{"formula": "AlPO4 (printed as specific gravity)", "source": "measured", "density [g/cm³]": 2.57}
{"formula": "Fe (from lattice constant, at 0 K, 0 K)", "source": "measured", "density [g/cm³]": 7.924}
{"formula": "LaB6 (cubic)", "source": "measured", "density [g/cm³]": 4.7}
{"formula": "HgS (red hexagonal)", "source": "measured", "density [g/cm³]": 8.17}
{"formula": "Al2O3 (ceramic, dense)", "source": "measured", "density [g/cm³]": 4}
{"formula": "Sb (solid at melting point, 903.78 K)", "source": "measured", "density [g/cm³]": 6.59}
{"formula": "Fe (bcc, 298 K)", "source": "measured", "density [g/cm³]": 7.85}
{"formula": "Y0.7Yb0.3AlO3", "source": "measured", "density [g/cm³]": 6.4}
{"formula": "Mn2O3 (cubic, specific gravity)", "source": "measured", "density [g/cm³]": 4.81}
{"formula": "LaB6 (288 K)", "source": "measured", "density [g/cm³]": 4.61}
{"formula": "XeF4 (monoclinic)", "source": "measured", "density [g/cm³]": 4.04}
{"formula": "AgHgSBr (orthorhombic, X-ray density)", "source": "measured", "density [g/cm³]": 6.59}
{"formula": "B4C (ceramic, sintered)", "source": "measured", "density [g/cm³]": 2.51}
{"formula": "IrSbSe (pyrite type, ordered, 298 K)", "source": "measured", "density [g/cm³]": 11.04}
{"formula": "Co (Fm-3m, beta, fcc)", "source": "measured", "density [g/cm³]": 8.72}
{"formula": "(Ag0.57Ni0.22)Ni(H2O)2BP2O8(H2O)0.67 (hexagonal, X-ray density from cell)", "source": "measured", "density [g/cm³]": 3.145}
{"formula": "SiO2 (low cristobalite, 301 K)", "source": "measured", "density [g/cm³]": 2.32}
{"formula": "(CaO)3Al2O3CaSO4(H2O)12 (pseudo-hexagonal, 293 K)", "source": "measured", "density [g/cm³]": 1.99}
{"formula": "B (R-3m, beta-rhombohedral)", "source": "measured", "density [g/cm³]": 2.342}
{"formula": "Al3Ni2", "source": "measured", "density [g/cm³]": 4.9}
{"formula": "Pb3(AsO4)2 (given as specific gravity)", "source": "measured", "density [g/cm³]": 7.8}
{"formula": "Si3N4 (P31c, polycrystal, α, X-ray density)", "source": "measured", "density [g/cm³]": 3.182}
{"formula": "Pb2V2Se2O11 (triclinic, calculated from X-ray cell)", "source": "measured", "density [g/cm³]": 5.914}
{"formula": "Ag2S (Im-3m, argentite)", "source": "measured", "density [g/cm³]": 7.05}
{"formula": "Ag0.93Cu1.07S (cubic, form I, 469 K)", "source": "measured", "density [g/cm³]": 6.283}
{"formula": "AlO(OH) (Pnma, diaspore, printed as specific gravity)", "source": "measured", "density [g/cm³]": 3.44}
{"formula": "CdIn2S4 (Fd-3m, spinel, calculated from X-ray cell)", "source": "measured", "density [g/cm³]": 4.934}
{"formula": "YAl3", "source": "measured", "density [g/cm³]": 3.613}
{"formula": "Lu (hexagonal, 298 K)", "source": "measured", "density [g/cm³]": 9.84}
{"formula": "Ca2Cu2Si3O10(H2O)2 (P21/m, kinoite, calculated from cell)", "source": "measured", "density [g/cm³]": 3.19}
{"formula": "RuO2 (P42/mnm, rutile)", "source": "measured", "density [g/cm³]": 6.97}
{"formula": "Li2SeO4(H2O) (monoclinic)", "source": "measured", "density [g/cm³]": 2.565}